Reported measurements

composition	formation enthalpy (experimental) [kJ/mol]
Cu2O (298 K)	-167.26
HgS (metacinnabar, 298 K)	-46.74
AlNi	-118
CaAl2Si2O8 (triclinic, 298.15 K)	-4229.1
ZrB2	-305
FeS2	-170
HClO4(H2O) (solid)	-382
GeO2 (β, trigonal)	-555
NiO	-243.4
AlI3 (polycrystal, 298.15 K)	-302.92
Ni3S2 (298 K)	-202.9
Y2(SeO3)3 (derived from high-temperature equilibria, uncertainty 50 kJ/mol, 298.15 K)	-2893
AgTlTe2 (298 K)	-71.5
K2S4O6 (monoclinic)	-1766
CaCO3 (298 K)	-1206
Pb0.9In0.1 (solid solution from solid In and solid Pb, 315 K)	0.419
AuCl3 (298 K)	-115.1
AuCu (P4/mmm, L1o)	-16.7
P4S10 (298 K)	-309
AuSn (P63/mmc, nickel arsenide structure)	-31
NaH (298 K)	-56.41
CaBr2 (298 K)	-672.4
SrI2(H2O)1	-886.6
CrSi2 (P6222, C40, 298 K)	-100.4
Fe2N (orthorhombic, 298 K)	-3.8
Ca10(PO4)6(OH)2 (apatite, 298.15 K)	-13477
MgCO3 (R-3c, magnesite, 298.15 K)	-1095.8
Ca0.289Na0.361Al0.940Si5.060O12(H2O)3.468 (mordenite, 298 K)	-6756.2
CsBr (298 K)	-405.8
Al3Pu	-180.8
Mg7Si8O22(OH)2 (anthophyllite, 298 K)	-12088
NaUO3 (weighted average, selected value, 298.15 K)	-1494.9